Reported measurements

Measurements on YBa2Cu3O7 (film, oxygen 7-δ, near optimal doping, on LaAlO3) yield a superconducting temperature of 90 K.
By experiment, one obtains for Y2Ba4Cu7O15 (approximate maximum value) a superconducting temperature of 93 K.
Measurements on Mo3Si yield a superconducting temperature of 1.4 K.
By experiment, one obtains for GdBa2Cu3O7 (film, zero-resistance value, epitaxial on YSZ-buffered sapphire) a superconducting temperature of 92 K.
Measurements on Gd0.8Th0.2OFeAs (P4/nmm, ZrCuSiAs type, approximate) yield a superconducting temperature of 56 K.
Measurements on Nb0.118Mo0.313Ru0.398Rh0.071Pd0.100 (P63/mmc, hcp) yield a superconducting temperature of 5.6 K.
By experiment, one obtains for Cs0.32WO3 (hexagonal tungsten bronze) a superconducting temperature of 1.1 K.
Measurements on Bi2Sr2CuO6 (orthorhombic, unspecified oxygen excess) yield a superconducting temperature of 8.5 K.
Measurements on FeSe yield a superconducting temperature of 9.1 K.
Measurements on CeCoIn5 (in 10.1 T magnetic field parallel to a, approximate; not the zero-field value) yield a superconducting temperature of 0.7 K.
Measurements on La2CuO4.08 yield a superconducting temperature of 38 K.
By experiment, one obtains for NbSe2 (two-layer trigonal prismatic, transition width 0.3 K) a superconducting temperature of 7.3 K.
By experiment, one obtains for Nb (zero applied field) a superconducting temperature of 9.5 K.
By experiment, one obtains for LaFeAsO0.85F0.15 (polycrystal) a superconducting temperature of 26 K.
Measurements on Mo0.2Re0.2Ru0.2Rh0.2Pd0.2 (hcp) yield a superconducting temperature of 1.4 K.
Measurements on YBa2Cu3O7 (film, zero resistance, c-axis film on LaAlO3) yield a superconducting temperature of 90 K.
By experiment, one obtains for TmBaSrCu3O7 (approximate maximum value, multiphase sample) a superconducting temperature of 88 K.
Measurements on YBa2(Cu0.98Fe0.02)3O7 (zero resistance) yield a superconducting temperature of 78 K.
By experiment, one obtains for HoMo6S8 (Chevrel phase, normal again below 0.65 K) a superconducting temperature of 1.2 K.
Measurements on MoC0.681 (synthesized at 6 GPa) yield a superconducting temperature of 12 K.
Measurements on Ir3Lu (Fd-3m, C15) yield a superconducting temperature of 2.9 K.
By experiment, one obtains for Pb (film) a superconducting temperature of 7.2 K.
Measurements on La1.8Sr0.2CuO4 (film, K2NiF4 type, epitaxial on (100) SrTiO3, postannealed in air at 900 C, onset near 34 K) yield a superconducting temperature of 25 K.
Measurements on Cu2Mo6Se8 (Mo6PbS8 type, hR15) yield a superconducting temperature of 5.9 K.